Values from experiment

| composition | density [kg/m³], experimental |
|---|---|
| Ni (fcc, solid at the melting point) | 8210 |
| MgSO4(H2O)7 (298 K) | 1670 |
| W (298 K) | 19400 |
| SiO2 (amorphous, fused silica) | 2200 |
| S (293 K) | 2080 |
| AlN (film, sputtered overlay material) | 3260 |
| BeB2 (hexagonal) | 2420 |
| LiClO3(H2O)3 | 1720 |